Laboratory data

formula, source, ferroelectric Curie temperature [°C]
(Bi0.5Na0.5TiO3)0.94(BaTiO3)0.06 (0.5 mol% Ta2O5 added), experimental, 273
K0.95Na0.05Ta0.57Nb0.43O3, experimental, 30
"BaTiO3 (perovskite, to cubic paraelectric phase)", experimental, 120
"BaTiO3 (approximate, cubic to tetragonal on cooling, varies with impurities and defects)", experimental, 130
"PbFe0.5Nb0.5O3 (ceramic, perovskite, relaxor, diffuse transition)", experimental, 112
K3Li1.8Nb5.2O15.4 (tungsten bronze), experimental, 534
LiTaO3 (congruent-grown), experimental, 600
"PbTiO3 (film, approximate, film listed as amorphous as deposited)", experimental, 490
SrBi2Ta2O9, experimental, 310
"Bi0.5Pb0.5Sc0.5Ti0.5O3 (film, rhombohedral perovskite, (001) epitaxial film, from permittivity maximum)", experimental, 460
Bi0.5Na0.35K0.1Li0.05TiO3 (ceramic), experimental, 350
"PbTiO3 (film, sputtered 2.1 um film)", experimental, 540
LiNbO3 (trigonal), experimental, 1150
"Pb3MgNb2O9 (perovskite, relaxor, approximate centre of diffuse transition)", experimental, -12
RbTiOPO4 (approximate), experimental, 810
KNO3 (upper Curie point), experimental, 124